Laboratory data

- Al2O3 (ceramic, 99.9% Al2O3, translucent, 568 K): thermal conductivity (measured) 14 W/(m K)
- Al (>99.5% pure): thermal conductivity (measured) 231 W/(m K)
- Bi2S2.52Se0.29Cl0.19 (polycrystal, lattice part, 298 K): thermal conductivity (measured) 0.52 W/(m K)
- Si: thermal conductivity (measured) 165 W/(m K)
- TiO2 (373 K): thermal conductivity (measured) 7.4 W/(m K)
- LaSi2 (approximate, 293 K): thermal conductivity (measured) 11 W/(m K)
- Nb0.44V0.44Ta0.12CoSb (F-43m, polycrystal, half-Heusler, total, hot pressed at 1000 C, 298 K): thermal conductivity (measured) 3.3 W/(m K)
- Fe3O4 (magnetite, 473 K): thermal conductivity (measured) 4.5 W/(m K)
- C (Fd-3m, diamond, 300 K): thermal conductivity (measured) 2300 W/(m K)
- C (P63/mmc, graphite, pseudo-crystal pyrolytic graphite, along c): thermal conductivity (measured) 7 W/(m K)
- W (600 K): thermal conductivity (measured) 137 W/(m K)
- Al2O3 (ceramic, ceramic of density 3.8 g/cm3, 293 K): thermal conductivity (measured) 29 W/(m K)